Experiments find that CdTe (F-43m, zincblende) has a refractive index of 2.75.

Experiments find that Cu (film, mean visible light, rounded) has a refractive index of 0.65.

Experiment gives Al2.1O3 (film, RF sputtered at 300 C) a refractive index of 1.66.

Experiment gives BaTiO3 (film, at 1064 nm, Ce-doped) a refractive index of 2.08.

Experiments find that NaAlSi3O8 (at 589 nm, albite, mean index) has a refractive index of 1.54.

Experiment gives As2Se3 (amorphous, film, at 632.8 nm, 250 nm film, deposited with 50 Hz vibration) a refractive index of 3.19.

Experiment gives MgCr2O4 (at 589 nm) a refractive index of 2.08.

Experiment gives NaVO3(H2O)2 (P21/c, at 589 nm, munirite, greatest principal value) a refractive index of 1.77.

Experiments find that Be2(PO4)(OH)(H2O)4 (at 589 nm, moraesite, greatest principal value) has a refractive index of 1.49.

Experiments find that ZrO2 (film, at 633 nm) has a refractive index of 2.19.

Experiments find that Mg9(SiO4)4(OH)2 (P21/c, at 589 nm, clinohumite, greatest principal value) has a refractive index of 1.669.

Experiment gives KClO4 (at 589 nm, orthorhombic, least principal value, 298 K) a refractive index of 1.4717.

Experiment gives CaMgSi2O6 (C2/c, at 589 nm, diopside, natural crystal, yellow light, middle principal value) a refractive index of 1.6798.

Experiment gives Mn4SiO7 (at 589 nm, welinite, in the basal plane) a refractive index of 1.864.

Experiments find that SmF3 (film, at 400 nm, e-beam evaporated) has a refractive index of 1.56.

Experiments find that K6Sm4(SO4)9(H2O)8 (C2/c, at 591 nm, monoclinic, greatest principal value, 298 K) has a refractive index of 1.572.